Values from experiment

By experiment, one obtains for V3Si a superconducting temperature of 15 K.

Measurements on Nb0.782Ge0.218 (Pm-3n, film, A15, onset) yield a superconducting temperature of 17 K.

Measurements on C (Fd-3m, film, diamond, heavily boron-doped) yield a superconducting temperature of 1.9 K.

By experiment, one obtains for ThPt2B2C a superconducting temperature of 6 K.

By experiment, one obtains for B4Ru4Sc (B4LuRu4 type (tI72)) a superconducting temperature of 7.2 K.

By experiment, one obtains for ZrB12 a superconducting temperature of 6 K.

Measurements on La2CuO4 (orthorhombic, excess oxygen, hole concentration 0.09, prepared in 1 bar O2) yield a superconducting temperature of 20 K.

By experiment, one obtains for V3Sn a superconducting temperature of 6 K.

By experiment, one obtains for Ga (γ) a superconducting temperature of 7 K.

Measurements on GdBa2Cu3O7.0 (slowly cooled from 800 C) yield a superconducting temperature of 92 K.

By experiment, one obtains for Tc a superconducting temperature of 7.9 K.

Measurements on AuSn (P63/mmc, B8_1) yield a superconducting temperature of 1.2 K.

Measurements on Th yield a superconducting temperature of 1.4 K.

By experiment, one obtains for Bi3Rh (orthorhombic, NiB3-like) a superconducting temperature of 3.2 K.

Measurements on La1.875Sr0.125CuO4 yield a superconducting temperature of 28 K.

Measurements on Ti0.25Nb0.75 (nominal composition) yield a superconducting temperature of 9.9 K.

By experiment, one obtains for HgBa2CaCu2O6 (Hg-1212, optimally doped, nominal oxygen content) a superconducting temperature of 127 K.

Measurements on Nb3Sn (Pm-3n, A15, irradiated by 12.8 MeV protons, fluence 1x10^18 cm^-2) yield a superconducting temperature of 12 K.

Measurements on Tl2Ba2CuO6 yield a superconducting temperature of 80 K.

By experiment, one obtains for Mo7Ir3 a superconducting temperature of 6.8 K.

Measurements on Re2Zr (P63/mmc, C14) yield a superconducting temperature of 5.9 K.

Measurements on Mo2C (hexagonal, L'3 type) yield a superconducting temperature of 2.8 K.

By experiment, one obtains for UPt3 (approximate, two close transitions) a superconducting temperature of 0.5 K.

Measurements on CsTb2Fe4As4O2 (I4/mmm, 12442 type, maximum Tc) yield a superconducting temperature of 33 K.

By experiment, one obtains for Tl2Ba2Ca2Cu3O10 (ceramic, 2223, tetragonal, diamagnetic onset; annealed 2 h at 750 C in sealed evacuated quartz; nominal Tl1.7Ba2Ca2.3Cu3Oz) a superconducting temperature of 124 K.

By experiment, one obtains for La1.895Sr0.105CuO4 a superconducting temperature of 30 K.

By experiment, one obtains for Bi1.6Pb0.4Sr1.6La0.4CuO6 (Bi-2201, annealed in N2, nominal oxygen content) a superconducting temperature of 32 K.

Measurements on Bi2Sr2Ca2Cu3O10 (Bi-2223, tetragonal, nominal oxygen content) yield a superconducting temperature of 110 K.

By experiment, one obtains for Y0.18La0.24Nd0.14Sm0.14Eu0.15Gd0.15Ba2Cu3O7 (oxygen deficient, O7-delta) a superconducting temperature of 93 K.

Measurements on GdBa2Cu3O7 (film, zero resistance, c-axis oriented epitaxial film) yield a superconducting temperature of 92 K.

By experiment, one obtains for Sr4C60 (noncubic) a superconducting temperature of 4.4 K.

Measurements on U0.983La0.017Be13 yield a superconducting temperature of 0.53 K.